## Na2IrO3 (C2/m, high-temperature fit, for Ir)
Experimental results
effective paramagnetic moment: 1.79 μB